As measured, Co (P63/mmc, hcp, 298 K) is found to have a saturation magnetisation of 1.76 T.
La2SrFe2CoO9 (Immm, ceramic, orthorhombic triple perovskite, 150 K) was studied experimentally, and its saturation magnetisation equals 0.314 T.
Y3Fe5O12 (Ia-3d, garnet, 298 K) was studied experimentally, and its saturation magnetisation equals 0.16 T.
As measured, Ni (298 K) is found to have a saturation magnetisation of 0.62 T.
Mn2.77Ga (I4/mmm, film, D0_22, on SrTiO3 (001), 300 K) was studied experimentally, and its saturation magnetisation equals 0.396 T.
MgMn0.45Fe1.4Sn0.15O4 (Fd-3m, ceramic, spinel) was studied experimentally, and its saturation magnetisation equals 0.08 T.
Fe (near 0 K) was studied experimentally, and its saturation magnetisation equals 2.2 T.
As measured, YCo5 (P6/mmm, CaCu5 type) is found to have a saturation magnetisation of 1.094 T.
As measured, In0.975Cr0.025N (film, wurtzite, film contains large voids) is found to have a saturation magnetisation of 0.0088 T.
Y3AlFe4O12 (garnet) was studied experimentally, and its saturation magnetisation equals 0.04 T.
As measured, Y3In0.2Fe4.8O12 (garnet, 293 K) is found to have a saturation magnetisation of 0.185 T.
Fe80B20 (amorphous, saturation induction, 298 K) was studied experimentally, and its saturation magnetisation equals 1.56 T.